- AlN (ceramic, 95% purity, zero open porosity): Young's modulus (experimental) 300 GPa
- C (graphite, approximate, in the basal plane): Young's modulus (experimental) 1020 GPa
- Zn: Young's modulus (experimental) 96.5 GPa
- ZrB2 (ceramic, 2273 K): Young's modulus (experimental) 100 GPa
- Al2O3 (polycrystal, commercial Nextel 610 fibre): Young's modulus (experimental) 380 GPa
- SiO2 (amorphous, fused silica): Young's modulus (experimental) 80 GPa
- Hf (P63/mmc, hcp): Young's modulus (experimental) 138 GPa
- Mg75Cu15Gd10 (amorphous, metallic glass): Young's modulus (experimental) 50 GPa
- Ni0.802P0.198 (amorphous, film, electroless, 50 nm peak indentation depth): Young's modulus (experimental) 130 GPa
- SiO2 (amorphous, silica glass): Young's modulus (experimental) 69.6 GPa
- CaF2 (polycrystal): Young's modulus (experimental) 99 GPa
- Fe80Si10B10 (amorphous, melt-spun wire): Young's modulus (experimental) 158 GPa